composition, source, Vickers hardness [kgf/mm²]
"Al (polycrystal, annealed, 50 kg load)", measured, 25
CrB2 (approximate), measured, 1900